Measured properties

| compound | bond length [Å], experimental |
|---|---|
| NbI4 (metal-metal distance within pair, paired phase, for Nb-Nb) | 3.31 |
| BN (F-43m, zincblende, from lattice constant, for B-N, 298 K) | 1.565 |
| ZrSe2 (CdX2 type, for Zr-Se) | 2.66 |
| RbBr (for Rb-Br) | 3.444 |
| MnCrO4 (apical O of MnO6 octahedron, for Mn-O) | 2.173 |
| Ir (fcc, for Ir-Ir, 298 K) | 2.7 |
| Cs (bcc, for Cs-Cs, 92 K) | 5.24 |
| Mg2Ga5 (Mg2Ga5 type, tI28, for Mg-Ga) | 2.87 |
| ICl (P21/c, alpha, I(1)-Cl(1) within molecule, for I-Cl) | 2.44 |
| Ca6(Si2O7)(OH)6 (jaffeite, average over silicate tetrahedra, for Si-O) | 1.635 |
| K2NbOF5 (P4/nmm, four equivalent F atoms (F2), for Nb-F) | 1.84 |
| ThTi2O6 (C2/m, synthetic, solid-state reaction at 1610 C, for Th-O) | 2.35 |
| SiO2 (quartz, average apparent distance, for Si-O, 873 K) | 1.594 |
| GdCo5 (shorter of two Co-Co distances, for Co-Co) | 2.45 |
| CuBiS2 (emplectite, shortest of several Bi-S distances, for Bi-S) | 2.55 |
| CoSb3 (Im-3, skutterudite, shorter edge of rectangular anion ring, for Sb-Sb, 298 K) | 2.89 |